Values from experiment

composition, source, breakdown field [MV/cm]
"Si (1e+18 carriers per cm³, critical junction field, lightly doped side of p-n junction)", experimental, 1.3
NaCl (298 K), experimental, 1.5
"SiC (6H, n-type, doping 1e17 cm-3)", experimental, 3
"ZnS (film, evaporated film)", experimental, 1
Al2O3 (sapphire), experimental, 3.3
"Al2O3 (ceramic, 99% alumina, 3.85 g/cm3)", experimental, 0.09
"SiO2 (amorphous, fused quartz, 298 K)", experimental, 1
"AlN (film, partially crystalline film on GaN, grown by MOMBE, MIS structure)", experimental, 1